By experiment, one obtains for NaBH4 (cubic) a bulk modulus of 15 GPa. By experiment, one obtains for Ge (from single-crystal elastic constants, 423 K) a bulk modulus of 74.2 GPa. By experiment, one obtains for KMnF3 (cubic perovskite, Murnaghan equation of state fit, 298 K) a bulk modulus of 64 GPa. Measurements on Ti2GaN (hexagonal, from compression to about 50 GPa) yield a bulk modulus of 189 GPa. By experiment, one obtains for NaAlSi2O6 (jadeite, isothermal, K'=4.4) a bulk modulus of 134 GPa. By experiment, one obtains for CaO (Fm-3m, lime, adiabatic, 298 K) a bulk modulus of 114.7 GPa. By experiment, one obtains for Be a bulk modulus of 127 GPa. By experiment, one obtains for CePtSi2 (Cmcm, CeNiGe2 type, isothermal) a bulk modulus of 119 GPa. Measurements on MgSiO3 (powder, perovskite, isothermal, pressure derivative assumed 4) yield a bulk modulus of 258 GPa. Measurements on IrN2 yield a bulk modulus of 428 GPa. By experiment, one obtains for Ti2O3 a bulk modulus of 208 GPa. By experiment, one obtains for Al68.7Pd21.7Mn9.6 (quasicrystal) a bulk modulus of 128 GPa.